Laboratory data

| composition | band gap [eV], measured |
|---|---|
| PbS (direct at L, 4 K) | 0.29 |